Laboratory data

compound, source, unit cell
Gd2(OH)4SO4 (powder), measured, "a = 13.876 Å, b = 3.658 Å, c = 6.284 Å"
Pb3(AsO4)2, measured, "a = 7.553 Å, b = 6.046 Å, c = 9.32 Å"